Values from experiment

GeAs2 (orthorhombic) was studied experimentally, and its unit cell equals a = 3.72 Å.
As measured, NH4MnF3 (Pm-3m, cubic perovskite, 298 K) is found to have a unit cell of a = 4.24 Å.
Sr2ScCo0.5Fe0.5PO3 (P4/nmm, polycrystal) was studied experimentally, and its unit cell equals a = 4.01 Å, c = 15.51 Å.
Hf0.92Ca0.08O1.92 (face-centred cubic solid solution) was studied experimentally, and its unit cell equals a = 5.08 Å.
Mg1.04Fe1.94V0.02O4 (Fd-3m, ceramic, spinel, quenched from 900 C) was studied experimentally, and its unit cell equals a = 8.38 Å.
As measured, Sc3Ni11Ge4 (Sc3Ni11Si4 type) is found to have a unit cell of a = 8.13 Å, c = 8.51 Å.
Be2Cu (cF24) was studied experimentally, and its unit cell equals a = 5.95 Å.
Ag7.6Na4.4Al12Si12O48 (Pm-3m, zeolite 4A, dehydrated) was studied experimentally, and its unit cell equals a = 12.31 Å.